Reported measurements

formula, source, magnetic order
"Mn2CoAl (F-43m, inverse Heusler)", lab-measured, ferrimagnetic